Values from experiment

When HgSe (95 K) is measured, the electron mass is 0.019 m_e. Researchers measured SiC (P63mc, film, 6H, in the basal plane, 6 K) and found that its electron mass is 0.42 m_e. When GaAs (at Γ minimum) is measured, the electron mass is 0.067 m_e. When GaAs (lower valley, n-type) is measured, the electron mass is 0.068 m_e. Researchers measured (Cd0.7Zn0.24Mn0.06)3As2 (4e+18 carriers per cm³, cyclotron mass at Fermi level, zero-field value, degenerate n-type) and found that its electron mass is 0.028 m_e. Researchers measured ZnO (polaron mass, magnetic field parallel to c, in the basal plane) and found that its electron mass is 0.3 m_e. When GaN (P63mc, wurtzite, conduction band minimum at Gamma) is measured, the electron mass is 0.19 m_e. Researchers measured InSb (density-of-states, at surface in degenerate accumulation region, Kane-model analysis) and found that its electron mass is 0.013 m_e.